[measured] MgSiO3 (clinoenstatite, 298.15 K): standard entropy = 68 J/(mol K)